Experimental results

Experiment gives Nd2O3 (293 K) a linear thermal expansion coefficient of 11 10⁻⁶/K.
Experiments find that Au (Fm-3m, fcc) has a linear thermal expansion coefficient of 14.16 10⁻⁶/K.
Experiment gives Si (800 K) a linear thermal expansion coefficient of 4.1 10⁻⁶/K.
Experiment gives ZnO (in the basal plane, 100 K) a linear thermal expansion coefficient of -0.04 10⁻⁶/K.